Laboratory data

As measured, MoSi2 (I4/mmm, C11b) is found to have a unit cell of a = 3.207 Å, c = 7.855 Å.